## Hg(SCN)2
Experimental results
monoclinic angle β: 95 °

## (NH4)2CrO4
Experimental results
monoclinic angle β: 115 °

## AsS (realgar)
Experimental results
monoclinic angle β: 114 °

## Na2Ni3(OH)2(PO4)2
Experimental results
monoclinic angle β: 104 °